Mg2NiH4 (β, for H, 300 to 430 K) was studied experimentally, and its activation energy of diffusion equals 480 meV. Nb (Im-3m, bcc, for D) was studied experimentally, and its activation energy of diffusion equals 127 meV. Nb (dilute hydrogen limit, above 250 K, for H) was studied experimentally, and its activation energy of diffusion equals 108 meV. TiCr1.9H2.85 (P63/mmc, C14, for H, 200 to 270 K) was studied experimentally, and its activation energy of diffusion equals 400 meV.